| formula | unit cell, experimental |
|---|---|
| SiO2 (coesite) | c = 7.23 Å |
| Ba3Cu2O4Cl2 (127 K) | a = 6.53 Å, b = 5.98 Å, c = 10.56 Å |
| Ag3.91Ba6Sn4.02S16 (cubic) | a = 14.74 Å |
| TmI3 (hexagonal) | a = 7.42 Å, c = 20.78 Å |